Laboratory data

formula, source, ordered moment [μB]
"Ni2MnGa (for Ni, 100 K)", lab-measured, 0.36
"Y2Co14B (c site, for Co, 4.2 K)", lab-measured, 1.5
"Sr2IrO4 (I41/a, tetragonal, canted moment within basal plane, for Ir)", lab-measured, 0.208
"La2CuO4 (orthorhombic, vacuum annealed 250 C, TN 200 K, for Cu)", lab-measured, 0.38
NpSb (for Np), lab-measured, 2.5
"TbCo3FeB (1a site, for Tb, 2 K)", lab-measured, 8.4
"NiSO4 (Cmcm, orthorhombic, for Ni, 4.2 K)", lab-measured, 2.1
"CeRhIn5 (incommensurate helix, moments in a-b plane, for Ce)", lab-measured, 0.8